| compound | reflectance [%], measured |
|---|---|
| Si (amorphous, at 1060 nm, typical value, 298 K) | 35 |
| CuSbS2 (Pnma, at 400 nm, chalcostibite, R2, natural mineral) | 42 |
| Ag (at 589.3 nm, 298 K) | 95 |
| Al (film, at 10000 nm, fresh vacuum-evaporated surface) | 98 |